UOTe (298.15 K) | measured | heat capacity 81 J/(mol K)
Al2O3 (sapphire, 298 K) | measured | heat capacity 77 J/(mol K)
P4S10 (298 K) | measured | heat capacity 281 J/(mol K)
Ca(OH)2 (portlandite, 298 K) | measured | heat capacity 88 J/(mol K)
MgSiO3 (P21/c, clinoenstatite, 298.15 K) | measured | heat capacity 82 J/(mol K)
Sm | measured | heat capacity 28 J/(mol K)
Co (298 K) | measured | heat capacity 25 J/(mol K)
B | measured | heat capacity 10 J/(mol K)
Nd (298 K) | measured | heat capacity 27 J/(mol K)
Fe (298 K) | measured | heat capacity 25 J/(mol K)
Ti3O5 (298 K) | measured | heat capacity 155 J/(mol K)
U3O8 (298.15 K) | measured | heat capacity 237 J/(mol K)
W (298 K) | measured | heat capacity 25 J/(mol K)
K4Fe(CN)6 (323 K) | measured | heat capacity 347 J/(mol K)
W (293 K) | measured | heat capacity 25 J/(mol K)
Mg (273 to 373 K) | measured | heat capacity 25 J/(mol K)
Bi (specific heat relative to water = 1, historical 1819 measurement) | measured | heat capacity 25 J/(mol K)
Al | measured | heat capacity 24 J/(mol K)
PbSO4 (298 K) | measured | heat capacity 103 J/(mol K)
Cr2O3 (R-3c, corundum structure, 300 K) | measured | heat capacity 118 J/(mol K)
KClO3 (298 K) | measured | heat capacity 100 J/(mol K)
As (R-3m, A7, 298 K) | measured | heat capacity 25 J/(mol K)
Mn (I-43m, α, 298 K) | measured | heat capacity 26 J/(mol K)
As2S3 (orpiment, 298 K) | measured | heat capacity 116 J/(mol K)
Ir (listed as c_v, 293 K) | measured | heat capacity 26 J/(mol K)
Ce (fcc, 293 K) | measured | heat capacity 26 J/(mol K)
NiTe2 (301.47 K) | measured | heat capacity 76 J/(mol K)
CaCO3 (aragonite) | measured | heat capacity 85 J/(mol K)
SiO2 (α-quartz, 293 K) | measured | heat capacity 45 J/(mol K)
Na (mean over 0 to 100 C, 273 to 373 K) | measured | heat capacity 29 J/(mol K)
Sn (tetragonal) | measured | heat capacity 27 J/(mol K)
Ga (Cmce, orthorhombic, 298.15 K) | measured | heat capacity 26 J/(mol K)